compound, source, thermal conductivity [W/(m K)]
LiTaO3, experimental, 4.2
"C (Fd-3m, diamond, type IIa, 400 K)", experimental, 1500
"SiO2 (amorphous, fused quartz, 195 K)", experimental, 0.95
"Ni (fcc, 99.94% purity, 773 K)", experimental, 61.9
Zr3Al3C5 (ceramic), experimental, 14.3
"(Sm0.5Gd0.5)2(Ti0.333Zr0.333Hf0.333)2O7 (Fd-3m, ceramic, pyrochlore, sintered, equimolar on each cation site)", experimental, 1.5
"C (Fd-3m, diamond, natural isotopic abundance, 298 K)", experimental, 2000
"Cu (polycrystal, annealed electrolytic tough pitch copper, 298 K)", experimental, 391
"C (graphite, pyrolytic, in the basal plane, 100 K)", experimental, 4971
"InP (n-type, n(77 K) = 2e16 cm-3, 300 K)", experimental, 70
Zn (473 K), experimental, 107
"MoBe12 (ceramic, 1144 K)", experimental, 31.5
TaC, experimental, 22.19
"BiCuSeO (polycrystal, 773 K)", experimental, 0.5
"NH3 (solid, at the triple point, 195.4 K)", experimental, 0.86
"Se (gray (trigonal), in the basal plane, 298 K)", experimental, 1.31